Values from experiment

composition, source, thermal conductivity [W/(cm K)]
"Fe (fcc, 99.998% pure, annealed, 1500 K)", measured, 0.32
"SiC (P63mc, 6H, N-doped, 1e19 cm-3 nitrogen, in the basal plane, 300 K)", measured, 3.6